Values from experiment

In the laboratory, HgS (red, 298 K) shows a formation enthalpy of -13.9 kcal/mol.
In the laboratory, FeSi (listed as formation energy, 298 K) shows a formation enthalpy of -19.2 kcal/mol.
In the laboratory, AgBr shows a formation enthalpy of -23 kcal/mol.
According to lab measurements, K4W(OH)4(CN)4(H2O)4 has a formation enthalpy of -707.2 kcal/mol.
In the laboratory, Ti5Si3 (298 K) shows a formation enthalpy of -147 kcal/mol.
In the laboratory, LiTl (298 K) shows a formation enthalpy of -12.8 kcal/mol.
According to lab measurements, AgI (iodargyrite, 298 K) has a formation enthalpy of -14.77 kcal/mol.
According to lab measurements, FePO4(H2O)2 (strengite, 298 K) has a formation enthalpy of -451.5 kcal/mol.
According to lab measurements, Rb2O (298 K) has a formation enthalpy of -82.9 kcal/mol.
In the laboratory, Ag2S (α, acanthite, 298 K) shows a formation enthalpy of -7.73 kcal/mol.
In the laboratory, SnBr4 shows a formation enthalpy of -97 kcal/mol.
According to lab measurements, H3PO2 has a formation enthalpy of -141 kcal/mol.
According to lab measurements, P4S3 (298 K) has a formation enthalpy of -37 kcal/mol.
In the laboratory, SnTe (298 K) shows a formation enthalpy of -14.5 kcal/mol.
In the laboratory, Nd2(SO4)3(H2O)5 (298 K) shows a formation enthalpy of -1301 kcal/mol.
According to lab measurements, Ta2N (298 K) has a formation enthalpy of -65 kcal/mol.
According to lab measurements, CsI (Pm-3m, cesium chloride structure) has a formation enthalpy of -80 kcal/mol.
According to lab measurements, Co(OH)3 (298 K) has a formation enthalpy of -177 kcal/mol.
According to lab measurements, CaSO4 (β, 298 K) has a formation enthalpy of -339.21 kcal/mol.
According to lab measurements, Sr(ClO4)2 has a formation enthalpy of -184.19 kcal/mol.
According to lab measurements, Co2S3 (298 K) has a formation enthalpy of -51 kcal/mol.
According to lab measurements, CrB2 (P6/mmm, AlB2 type, 298 K) has a formation enthalpy of -17 kcal/mol.
According to lab measurements, GdCl3 (α, 298 K) has a formation enthalpy of -245.5 kcal/mol.
In the laboratory, MnSO4(H2O) (amorphous, prepared by vacuum dehydration at room temperature, 298 K) shows a formation enthalpy of -322.2 kcal/mol.
According to lab measurements, CaI2 (298 K) has a formation enthalpy of -128.49 kcal/mol.
According to lab measurements, B2O3 (298 K) has a formation enthalpy of -304.6 kcal/mol.
In the laboratory, Co(ClO4)2(H2O)6 (298.15 K) shows a formation enthalpy of -487.2 kcal/mol.
According to lab measurements, ThOF2 has a formation enthalpy of -398.8 kcal/mol.
In the laboratory, VC0.88 (298 K) shows a formation enthalpy of -24.35 kcal/mol.
In the laboratory, Nb2O5 (high-temperature form, 298 K) shows a formation enthalpy of -454 kcal/mol.
In the laboratory, PbS (298 K) shows a formation enthalpy of -22.54 kcal/mol.
According to lab measurements, ZnI2 (298 K) has a formation enthalpy of -49.75 kcal/mol.